BaAl₂S₄ exhibits a band gap of 4.1 eV.

How wide is the band gap in BaCu₂S₂? It's 2.3 eV.

Ba₅Nb₄O₁₅ is a wide-gap material with a band gap of approximately 3.8 eV.

BaFe₄Sb₁₂ is metallic, so its band gap is 0 eV.